Experimental results

formula	Schottky barrier for electrons (experimental) [eV]
Si (n-type, with NiSi)	0.64
Si ((111) face, n-type Si, tetragonal alpha-FeSi2, probably inhomogeneous contact, ideality 1.3-1.5, with FeSi2, 298 K)	0.84
ZnO (film, nitrogen-doped layer, with Au)	0.69
Si (n-type; average where reported values spread, with Mo, 300 K)	0.69